| formula | unit cell, experimental |
|---|---|
| TaS0.4Se1.6 (P63/mmc, 2Ha-NbS2 type) | a = 3.414 Å, c = 12.635 Å |
| CsHgCl3 (perovskite) | a = 5.44 Å |
| Bi2WO6 (orthorhombic) | a = 5.47 Å, b = 5.44 Å, c = 16.4 Å |
| V6O13 (low-temperature monoclinic, 120 K) | a = 11.963 Å, b = 3.707 Å, c = 10.064 Å |
| Ga3Pd5 (Ga3Rh5 type) | a = 10.51 Å, b = 5.42 Å, c = 4.03 Å |
| K2SO4 (arcanite) | a = 5.772 Å, b = 10.072 Å, c = 7.483 Å |
| Fe(NH3)6(ClO4)2 (J1_1 type) | a = 11.54 Å |
| ThC2 (monoclinic) | a = 6.691 Å, b = 4.231 Å, c = 6.744 Å |
| CoS (NiAs type) | a = 3.374 Å, c = 5.17 Å |
| Na (Im-3m, bcc, near the 23 K martensitic transition) | a = 4.23 Å |
| Rb (Im-3m, bcc, 5 K) | a = 5.59 Å |
| Th2Ni17 (P63/mmc, Th2Ni17 type) | a = 8.37 Å, c = 8.14 Å |
| Nb3Rh (Pm-3n, A15, quenched from 1000 C) | a = 5.115 Å |
| BaCO3 (R-3m, trigonal, 1123 K) | c = 10.55 Å |
| RhSb2 | b = 6.52 Å |
| C (graphite) | a = 2.46 Å, c = 6.71 Å |